By experiment, one obtains for EuBaSrCu3O6.9 a superconducting temperature of 72.9 K.
By experiment, one obtains for K0.3Fe2Se2(NH3)0.47 a superconducting temperature of 44 K.